Experimental results

Fe2(PO4)O (powder, α, iron(II) site, for Fe, along b, 4.2 K) by measurement -> ordered moment 3.82 μB